As measured, Al (polycrystal, random orientation) is found to have a Young's modulus of 71 GPa. C (graphite, whisker, tensile along whisker axis) was studied experimentally, and its Young's modulus equals 703 GPa. Y3Fe5O12 (garnet, Hill average of single-crystal stiffnesses, 298 K) was studied experimentally, and its Young's modulus equals 201 GPa. Ta (film, β) was studied experimentally, and its Young's modulus equals 188 GPa. As measured, CaF2 (Fm-3m, fluorite, along [111]) is found to have a Young's modulus of 89 GPa. UO2 (298 K) was studied experimentally, and its Young's modulus equals 186 GPa. Al2O3 (polycrystal, >99% pure sol-gel fibre) was studied experimentally, and its Young's modulus equals 380 GPa. As measured, Be (reinforcement filament or whisker) is found to have a Young's modulus of 303 GPa. Al (polycrystal, fcc, drawn fibre, 10 um diameter, tensile) was studied experimentally, and its Young's modulus equals 63 GPa. SiO2 (amorphous, film, TEOS-deposited oxide) was studied experimentally, and its Young's modulus equals 70 GPa. Be was studied experimentally, and its Young's modulus equals 290 GPa. Cu (Fm-3m, fcc, 298 K) was studied experimentally, and its Young's modulus equals 130 GPa. As measured, NaClO3 (cubic, along [100]) is found to have a Young's modulus of 45 GPa. Be (polycrystal, commercial-purity bar) was studied experimentally, and its Young's modulus equals 290 GPa. As measured, Ba0.87Pb0.03Ca0.10TiO3 (ceramic, composition converted from mass percent) is found to have a Young's modulus of 124 GPa. MgAlB14 (polycrystal, orthorhombic) was studied experimentally, and its Young's modulus equals 396 GPa. As measured, W (Im-3m, polycrystal, bcc) is found to have a Young's modulus of 410 GPa. Mg (unreinforced matrix, average value) was studied experimentally, and its Young's modulus equals 44 GPa. TiB2 (ceramic, hot pressed) was studied experimentally, and its Young's modulus equals 540 GPa. NbN (film, sputtered, mixed fcc and hcp phases, 298 K) was studied experimentally, and its Young's modulus equals 354 GPa. As measured, UB4 (298 K) is found to have a Young's modulus of 440 GPa. As measured, MoS2 (mean of 13 exfoliated nanosheets, 5-10 layers thick, in the basal plane) is found to have a Young's modulus of 330 GPa. As measured, AgCl (Fm-3m, rock salt, along [111]) is found to have a Young's modulus of 21 GPa. As measured, BeO (ceramic, sintered) is found to have a Young's modulus of 300 GPa.